- Ag2CO3: formation enthalpy (measured) -506.09 kJ/mol
- HgI2 (yellow, 298 K): formation enthalpy (measured) -102.9 kJ/mol
- YCl3 (298 K): formation enthalpy (measured) -1012.1 kJ/mol
- Sc(OH)3 (298 K): formation enthalpy (measured) -1390.8 kJ/mol
- Ag2S (α, orthorhombic, 298 K): formation enthalpy (measured) -32.6 kJ/mol
- AsI3 (298 K): formation enthalpy (measured) -58.2 kJ/mol
- CoSb (γ): formation enthalpy (measured) -41.8 kJ/mol
- PdBr2 (PdCl2 type): formation enthalpy (measured) -104 kJ/mol
- CsH: formation enthalpy (measured) -49.3 kJ/mol
- KI (cubic, 298 K): formation enthalpy (measured) -327.8 kJ/mol
- Pr(NO3)3 (298 K): formation enthalpy (measured) -1229.3 kJ/mol
- PbTe: formation enthalpy (measured) -70.3 kJ/mol